MgAlB4 is a metal (Eg = 0 eV). Yttrium platinum borocarbide has no bandgap: it is a metal.